{"formula": "ZnSe (film, cubic, layer in ZnSe/ZnS bilayer film, optical absorption)", "source": "experimental", "optical gap [eV]": 2.61}
{"formula": "LaMnO3 (Pnma, orthorhombic perovskite)", "source": "experimental", "optical gap [eV]": 1.1}
{"formula": "CsF (band gap or two-photon absorption threshold)", "source": "experimental", "optical gap [eV]": 10.0}
{"formula": "CdS (film, direct, spray-deposited (ESAVD) film, UV-visible spectrophotometry)", "source": "experimental", "optical gap [eV]": 2.44}